Laboratory data

Experiments find that Tb (hexagonal) has a Curie temperature of 222 K.

Experiments find that Ni0.645Pd0.355 (polycrystal, approximate, annealed, from thermal expansion) has a Curie temperature of 537 K.

Experiments find that (Pr0.99Gd0.01)3Tl has a Curie temperature of 22 K.

Experiments find that Lu3Fe5O12 (garnet) has a Curie temperature of 529.7 K.

Experiments find that GdNi2 has a Curie temperature of 77 K.

Experiments find that Mn46Ti2Ni42Sn10 (Fm-3m, polycrystal, L2_1 austenite, austenitic phase, in 1 kOe field) has a Curie temperature of 260 K.

Experiment gives La(Fe0.92Co0.08)11.9Si1.1 (Fm-3c, NaZn13 type) a Curie temperature of 301 K.

Experiments find that Gd2Co17 (R-3m, Th2Zn17 type) has a Curie temperature of 1209 K.

Experiments find that Tb0.953Lu0.047 has a Curie temperature of 180 K.

Experiments find that La0.65Sr0.3Ce0.05MnO3 (rhombohedral) has a Curie temperature of 360 K.

Experiment gives Mn47.0Ni41.8Sn11.2 (Fm-3m, powder, cubic Heusler austenite, as-prepared, main phase of two-phase Mn50Ni40Sn10, at 0.1 T) a Curie temperature of 274 K.

Experiment gives NdNi4B (Imma, orthorhombic) a Curie temperature of 11 K.

Experiment gives SrAl0.4Fe11.6O19 (polycrystal, M-type) a Curie temperature of 730 K.

Experiments find that Gd3ScFe4O12 has a Curie temperature of 300 K.

Experiments find that GdCd has a Curie temperature of 262 K.

Experiments find that TbZn (Pm-3m, CsCl type) has a Curie temperature of 207 K.

Experiment gives Dy2TiMnO7 (Fd-3m, pyrochlore) a Curie temperature of 7.6 K.

Experiment gives Fe0.88Co0.12Si a Curie temperature of 28 K.

Experiment gives Fe (film, (110) face, 1.9 monolayers thick on Ag(111)) a Curie temperature of 450.5 K.

Experiments find that Sm1.5Gd0.5Fe17N3 (R-3m, powder, Th2Zn17 type) has a Curie temperature of 707 K.

Experiments find that Mn4N has a Curie temperature of 743 K.

Experiment gives La0.5Ca0.5MnO3 (on cooling; ferromagnetic only above charge-ordering transition, phase separated) a Curie temperature of 220 K.

Experiments find that Sr2FeMoO6 (powder) has a Curie temperature of 425 K.

Experiment gives LuFe3 a Curie temperature of 526 K.

Experiment gives HoP a Curie temperature of 6 K.

Experiment gives Fe3O4 (spinel) a Curie temperature of 858 K.

Experiments find that Ba3Co2Fe24O41 (Z-type hexagonal ferrite) has a Curie temperature of 683 K.

Experiment gives UPt a Curie temperature of 25 K.

Experiment gives La0.67Ba0.33Mn0.93Sb0.07O3 a Curie temperature of 296 K.

Experiment gives Er3Fe5O12 (garnet) a Curie temperature of 566 K.

Experiment gives Ni55.8Fe12.0Mn6.9Ga25.3 (Fm-3m, polycrystal, L2_1 austenite, austenite, at 5 mT, spark plasma sintered, minor gamma phase) a Curie temperature of 295 K.

Experiment gives Co2VAl (L21/B2) a Curie temperature of 310 K.